Values from experiment

## Co2MnSi (L2_1)
Measured results
saturation moment per atom: 1.2 μB

## Ni (low temperature)
Measured results
saturation moment per atom: 0.6 μB

## Cs2MnCoF6 (12R)
Measured results
saturation moment per atom: 0.2 μB

## GdCo5
Measured results
saturation moment per atom: 0.22 μB

## NdFe12B6 (R-3m, SrNi12B6 type, 4.2 K)
Measured results
saturation moment per atom: 1 μB

## Ni (Im-3m, film, bcc, epitaxial on GaAs(001), for GaAs(001), 5 K)
Measured results
saturation moment per atom: 0.52 μB

## Zn0.95V0.05O (P63mc, film, wurtzite, polycrystalline film grown at 650 C)
Measured results
saturation moment per atom: 0.0015 μB

## NiFeAlO4 (spinel, quenched from 1350 C, fields up to 9 kOe, temperatures down to 77 K)
Measured results
saturation moment per atom: 0.06 μB

## Co78P14B8 (amorphous, printed per Co atom)
Measured results
saturation moment per atom: 0.9 μB

## Ni0.6Ti0.4Fe2O4 (Fd-3m, spinel, 10 K)
Measured results
saturation moment per atom: 0.13 μB

## Ni0.933Cr0.067 (extrapolated to 0 K)
Measured results
saturation moment per atom: 0.3 μB

## ErCo1.4Fe0.6 (Fd-3m, MgCu2 type)
Measured results
saturation moment per atom: 1.6 μB

## U3As4 (I-43d, Th3P4 type)
Measured results
saturation moment per atom: 0.78 μB

## Ni (Fm-3m, fcc)
Measured results
saturation moment per atom: 0.62 μB

## La0.5Sr1.5CoO4 (K2NiF4 type, 0 K)
Measured results
saturation moment per atom: 0.071 μB

## Cu0.3Ni0.7 (film, 23.4 nm thick film, at 4.5 kOe, 150 K)
Measured results
saturation moment per atom: 0.17 μB